Values from experiment

Yb(ReO4)3(H2O)4 (triclinic) | experimental | unit cell a = 7.17 Å, b = 8.7 Å, c = 11.88 Å
MnNi (powder, 293 K) | experimental | unit cell a = 3.74 Å, c = 3.53 Å
Au2Mn (I4/mmm, powder, body-centred tetragonal) | experimental | unit cell a = 3.36 Å
Na2CdSn2Se6 (orthorhombic) | experimental | unit cell a = 25.2 Å, b = 13.49 Å, c = 7.67 Å
Gd | experimental | unit cell a = 3.63 Å, c = 5.78 Å
CuCl (zincblende) | experimental | unit cell a = 5.42 Å
Mg3(VO4)2 | experimental | unit cell a = 6.05 Å, b = 11.44 Å, c = 8.33 Å
Tb2O1.9F0.1Bi (I4/mmm, polycrystal, ThCr2Si2 type, nominal F content, impurity phases present) | experimental | unit cell a = 3.9 Å, c = 13.31 Å
Co65Ga20As15 (hexagonal) | experimental | unit cell a = 3.97 Å, c = 5.02 Å
PuMn2 (Fd-3m, Cu2Mg type) | experimental | unit cell a = 7.29 Å
PtGe2 (orthorhombic) | experimental | unit cell a = 6.19 Å, b = 5.77 Å, c = 2.91 Å
Li4FeN2 | experimental | unit cell a = 3.71 Å, b = 6.41 Å, c = 7.54 Å
BeNi (Pm-3m, B2) | experimental | unit cell a = 2.61 Å
Gd (P63/mmc, hcp) | experimental | unit cell a = 3.62 Å, c = 5.74 Å
Y1.5Gd1.5Fe5O12 (Ia-3d, powder, garnet) | experimental | unit cell a = 12.4 Å
K6V10O28(H2O)10 (triclinic) | experimental | unit cell a = 10.53 Å, b = 10.66 Å, c = 17.74 Å